Measured properties

Experiment gives Sn (298 K) a cohesive energy of 3.1 eV per atom.